Measured properties

By experiment, one obtains for NbP2 (NbAs2 type) a monoclinic angle β of 119.1 °.
Measurements on Pb2SO5 (monoclinic) yield a monoclinic angle β of 116.2 °.
By experiment, one obtains for RbZn(HSeO3)2Cl a monoclinic angle β of 103.61 °.
Measurements on K6Al4Si8O25(H2O) (lithosite) yield a monoclinic angle β of 90.21 °.
By experiment, one obtains for CaAl2Si6O16(H2O)5 (epistilbite) a monoclinic angle β of 124.3 °.
Measurements on Pb2Cu2(SO4)(SeO3)(OH)4 (munakataite) yield a monoclinic angle β of 102.44 °.
Measurements on CaRb2P2O7 yield a monoclinic angle β of 104.79 °.
By experiment, one obtains for K2Zn(H2O)6(SeO4)2 a monoclinic angle β of 104.2 °.
Measurements on Ho2S3 (δ) yield a monoclinic angle β of 99.4 °.
Measurements on BaCu3(VO4)2(OH)2 (vesignieite) yield a monoclinic angle β of 116.42 °.
Measurements on KCd4(VO4)3 (distorted scheelite type) yield a monoclinic angle β of 114.84 °.
By experiment, one obtains for Ca2FeMn4Zn2Si2O10(OH)8 (franklinfurnaceite) a monoclinic angle β of 97.05 °.